Measured properties

[lab-measured] Cd: vacancy formation energy = 9.2 kcal/mol
[lab-measured] Pt: vacancy formation energy = 34.3 kcal/mol